Researchers measured Ti3Sb (Pm-3n, A15) and found that its superconducting temperature is 5.7 K.
Researchers measured NbN (film, 5 nm thick granular film on sapphire) and found that its superconducting temperature is 6.8 K.
When Hg2Ba2Ca2Cu3O10 (Hg-2223, highest reported, ideal formula) is measured, the superconducting temperature is 45 K.
Researchers measured TlBa2Ca2Cu3O9 and found that its superconducting temperature is 116 K.
When Bi2Tl is measured, the superconducting temperature is 6.4 K.
Researchers measured Bi2Sr2CaCu2O8.099 (film, 1.3e+21 carriers per cm³, underdoped, broad transition; oxygen content inferred from Tc) and found that its superconducting temperature is 61.5 K.
Researchers measured YBa2(Cu0.975Zn0.025)3O7 (orthorhombic) and found that its superconducting temperature is 62 K.
Researchers measured V2Zr0.9Nb0.1 (C15 at room temperature, structurally transformed on cooling) and found that its superconducting temperature is 8.6 K.
When TbMo6S8 (R-3, polycrystal, Chevrel phase, rhombohedral) is measured, the superconducting temperature is 2.05 K.
Researchers measured Hg0.9Re0.1Ba2CaCu2O6 (film, HgRe-1212, approximate; oxygen excess delta unspecified; epitaxial film) and found that its superconducting temperature is 120 K.
Researchers measured Tl2Ba2CaCu2O8 and found that its superconducting temperature is 120 K.
Researchers measured NbMg2 and found that its superconducting temperature is 5.6 K.
Researchers measured Ba(Fe0.92Co0.08)2As2 (film, 90% of normal-state resistance, nominal Co content, 100 nm epitaxial film on Fe-buffered MgO) and found that its superconducting temperature is 26.3 K.
When In (crystalline element) is measured, the superconducting temperature is 3.41 K.
When YBa2Cu3O7 (orthorhombic layered perovskite) is measured, the superconducting temperature is 92 K.
When Zr (zero field) is measured, the superconducting temperature is 0.55 K.